{"formula": "CaCO3(H2O)6 (C2/c, directly measured density, 273 K)", "source": "experimental", "density [g/cm³]": 1.82}
{"formula": "HgS (cinnabar, specific gravity of mineral)", "source": "experimental", "density [g/cm³]": 8.1}
{"formula": "Ti4AlN3 (P63/mmc, theoretical density from lattice parameters)", "source": "experimental", "density [g/cm³]": 4.76}
{"formula": "NiO (298 K)", "source": "experimental", "density [g/cm³]": 6.72}
{"formula": "CO2 (solid, 163 K)", "source": "experimental", "density [g/cm³]": 1.607}
{"formula": "K2O2", "source": "experimental", "density [g/cm³]": 2.4}
{"formula": "NiSO4(H2O)6", "source": "experimental", "density [g/cm³]": 2.1}
{"formula": "MgAl2O4 (293 K)", "source": "experimental", "density [g/cm³]": 3.58}
{"formula": "Na2SO4(H2O)10 (mirabilite)", "source": "experimental", "density [g/cm³]": 1.46}
{"formula": "Rh2O3", "source": "experimental", "density [g/cm³]": 8.2}
{"formula": "Sn (white tin, tetragonal, 288 K)", "source": "experimental", "density [g/cm³]": 7.29}
{"formula": "Al3(OH)4(H2O)3(PO4)(PO3OH)(H2O) (afmite, triclinic)", "source": "experimental", "density [g/cm³]": 2.39}
{"formula": "RuSbS (P21/c, arsenopyrite type, 298 K)", "source": "experimental", "density [g/cm³]": 7.76}
{"formula": "Fe(NH4)2Cl5(H2O) (298 K)", "source": "experimental", "density [g/cm³]": 1.99}
{"formula": "NH4Al(SO4)2(H2O)12 (cubic alum)", "source": "experimental", "density [g/cm³]": 1.642}
{"formula": "AgCl (cerargyrite, given as specific gravity)", "source": "experimental", "density [g/cm³]": 5.5}